[lab-measured] FePt (Fm-3m, disordered fcc, atomically disordered): Curie temperature = 530 K